What is the band gap of La3Ir4Sn13? It has none, as it is a metal. The band gap of IrNb is 0 eV, as it is metallic.